Experimental results

(Fe4B4)19Pr21 (P42/n) by measurement -> unit cell a = 7.16 Å, c = 74.18 Å
USb2 (tetragonal) by measurement -> unit cell a = 4.27 Å, c = 8.76 Å
KIrCl5NO(H2O) by measurement -> unit cell a = 22.42 Å, b = 6.93 Å, c = 6.07 Å
LaHg3 (P63/mmc, Ni3Sn type) by measurement -> unit cell a = 6.82 Å
ZnPb2Si2O7 (P-421m) by measurement -> unit cell a = 7.98 Å, c = 5.25 Å
TlSbTe2 (R-3m, F5_1) by measurement -> unit cell a = 4.44 Å, c = 23.2 Å
Mn3Ti3O (Fd-3m, Fe3W3C type (eta-carbide)) by measurement -> unit cell a = 11.1 Å
(NH4)2Mn(SO4)2(H2O)6 (Tutton salt, monoclinic) by measurement -> unit cell b = 12.74 Å
InGaCuO4 (R-3m, (1,1)-type) by measurement -> unit cell c = 24.82 Å
K5ThF9 (orthorhombic) by measurement -> unit cell a = 7.85 Å, b = 12.84 Å, c = 10.79 Å
NaAl(SiO3)2(H2O) (analcite, cubic) by measurement -> unit cell a = 13.73 Å
Y2O2Bi (I4/mmm, polycrystal, ThCr2Si2 type, nominal O content x = 1.4, reductive) by measurement -> unit cell a = 3.87 Å, c = 13.23 Å
Bi by measurement -> unit cell a = 4.55 Å, c = 11.85 Å
NbO2 (P42/mnm, C4 (rutile type)) by measurement -> unit cell a = 4.82 Å, c = 2.98 Å
La0.55Ca0.3MnO3 (orthorhombic perovskite, 298 K) by measurement -> unit cell a = 5.45 Å, b = 5.46 Å, c = 7.69 Å
FeO(OH) (akaganeite (β), I2/m setting; mineral may contain Cl) by measurement -> unit cell a = 10.59 Å, b = 3.03 Å, c = 10.52 Å
SN (orthorhombic, (SN)x polymer, formed by grinding, impure phase) by measurement -> unit cell a = 6.25 Å, b = 4.43 Å, c = 4.81 Å
SrNpF6 (LaF3 type, prepared from aqueous solution) by measurement -> unit cell a = 7.09 Å, c = 7.24 Å
Ti0.5Pt0.5O2 (powder, orthorhombic CaCl2 type) by measurement -> unit cell a = 4.51 Å, b = 4.6 Å, c = 3.06 Å
NaAlSiO4 (high carnegieite, high-temperature cubic form) by measurement -> unit cell a = 7.3 Å
In2O3 (film, cubic, Mo-doped, 7 at.% Mo/In in solution, minor MoO3 phase present) by measurement -> unit cell a = 10.12 Å
CdAl2Te4 (structure assignment uncertain, 298 K) by measurement -> unit cell a = 6.01 Å, c = 12.21 Å
HgPtF6 (R-3, LiSbF6 type) by measurement -> unit cell a = 5.13 Å
YB66 (Fm-3c, YB66 type, boron-rich sample) by measurement -> unit cell a = 23.45 Å